| composition | elastic constant C12 [GPa], experimental |
|---|---|
| GaAs (298 K) | 53.84 |
| Ga (α-Ga) | 37 |
| MgO (Fm-3m, periclase, 298 K) | 95.3 |
| Cu (298 K) | 122 |
| CoO (cubic, 298 K) | 146.99 |
| ZnTe (F-43m, sphalerite) | 41 |
| LiTaO3 (trigonal, constant electric field) | 47 |
| Na (athermal values, extrapolated to 0 K, 0 K) | 7.4 |
| Ni2SiO4 (olivine, 298 K) | 109 |
| KAlSi3O8 (microcline, 298 K) | 45 |
| KCl (800 K) | 7.8 |
| Se (trigonal, 298 K) | 6.6 |
| Cu0.9484Si0.0516 | 118.8 |
| Na1.87Mg1.18Si4.94O12 (garnet, 298 K) | 96 |
| La (fcc, metastable fcc phase, 298 K) | 20.4 |
| CdTe (F-43m, zincblende, 77 K) | 38.4 |
| Cu (298 K) | 120.9 |
| Cd (hexagonal, 300 K) | 39.5 |
| CsBr (180 K) | 9.58 |
| GaP (F-43m, zinc blende) | 65.2 |
| Ag (adiabatic, 298 K) | 93.4 |
| LiF (300 K) | 42 |
| LiF (Fm-3m, NaCl structure, adiabatic, extrapolated to 0 K, 0 K) | 42.4 |
| Co (P63/mmc, hcp, 73 K) | 166.2 |